Experimental results

Experiment gives Sn (Vickers indenter) a nanoindentation hardness of 10.62 kgf/mm².